For Cs2Ag2SnS4, the forbidden gap is 2.72 eV.

For Cs3BAs2, $E_g$ = 1.8 eV.